{"formula": "CaNd0.5Nb0.5O3 (monoclinic perovskite)", "source": "experimental", "unit cell": "a = 4.05 Å, b = 4.05 Å, c = 4.05 Å"}
{"formula": "BaSrCu3O4Cl2 (I4/mmm, polycrystal, 298 K)", "source": "experimental", "unit cell": "a = 5.497 Å, c = 13.23 Å"}
{"formula": "Nd1.845Ce0.155CuO4.02 (ceramic, annealed 20 h in argon)", "source": "experimental", "unit cell": "a = 3.944 Å, c = 12.066 Å"}
{"formula": "Zn2Gd8(SiO4)6O2 (P63/m)", "source": "experimental", "unit cell": "a = 9.37 Å, c = 6.8 Å"}